Laboratory data

By experiment, one obtains for CdTe (F-43m, zincblende) a bulk modulus of 45 GPa.
Measurements on Cu (fcc, 298 K) yield a bulk modulus of 137 GPa.
By experiment, one obtains for Ba6Si25 (clathrate, 298 K) a bulk modulus of 65 GPa.
Measurements on Mg2SiO4 (olivine, 298 K) yield a bulk modulus of 129 GPa.
Measurements on AlSb (F-43m, zincblende) yield a bulk modulus of 58.2 GPa.
Measurements on Pd (fcc) yield a bulk modulus of 189 GPa.
Measurements on Rh (Fm-3m, fcc, 300 K) yield a bulk modulus of 267 GPa.
Measurements on CdTe (adiabatic, 298 K) yield a bulk modulus of 42.4 GPa.